{"formula": "Pb6As2O7Cl4 (heliophyllite)", "source": "experimental", "density [g/cm³]": 6.9}
{"formula": "Sr10(SiO4)2(PO4)2(SO4)2F2 (hexagonal, calculated from X-ray cell)", "source": "experimental", "density [g/cm³]": 4}
{"formula": "Ti (P63/mmc, polycrystal, α (hcp), commercial purity, 293 K)", "source": "experimental", "density [g/cm³]": 4.5}
{"formula": "KCl (Fm-3m, sylvite, specific gravity)", "source": "experimental", "density [g/cm³]": 2}
{"formula": "SiAs2", "source": "experimental", "density [g/cm³]": 4.3}
{"formula": "Cu2CdSnTe4 (tetragonal, calculated from lattice parameters)", "source": "experimental", "density [g/cm³]": 6.1}
{"formula": "Cr5Si3 (tetragonal, from X-rays)", "source": "experimental", "density [g/cm³]": 5.9}
{"formula": "SnO2 (cassiterite, tetragonal)", "source": "experimental", "density [g/cm³]": 7}
{"formula": "RuO4 (monoclinic, 298 K)", "source": "experimental", "density [g/cm³]": 3.3}
{"formula": "Pb (specific gravity, water at 0 C = 1)", "source": "experimental", "density [g/cm³]": 11}
{"formula": "BaB6 (theoretical density)", "source": "experimental", "density [g/cm³]": 4.3}
{"formula": "MgSiO3 (protoenstatite, theoretical density from lattice constants)", "source": "experimental", "density [g/cm³]": 3.1}